{"formula": "SiO2 (amorphous, at 248.272 nm)", "source": "experimental", "refractive index": 1.5084}
{"formula": "FeSO4(H2O)5 (at 589 nm, least principal value)", "source": "experimental", "refractive index": 1.525}
{"formula": "Fe2O3 (R-3c, at 686 nm, hematite, along c)", "source": "experimental", "refractive index": 2.759}
{"formula": "CuFe4(SO4)6(OH)2(H2O)20 (at 589 nm, cuprocopiapite, least principal value)", "source": "experimental", "refractive index": 1.558}
{"formula": "NaAlSi2O6 (C2/c, at 589 nm, jadeite, middle principal value)", "source": "experimental", "refractive index": 1.645}
{"formula": "CsPr(SO4)2(H2O)4 (P21/c, at 435 nm, middle principal value)", "source": "experimental", "refractive index": 1.548}
{"formula": "Al2SiO4F2 (at 589 nm, topaz, white variety, greatest principal value)", "source": "experimental", "refractive index": 1.62}
{"formula": "Mg1.8Fe0.2SiO4 (at 589 nm, olivine, gem peridot, about 10% Fe, typical value, middle principal value)", "source": "experimental", "refractive index": 1.672}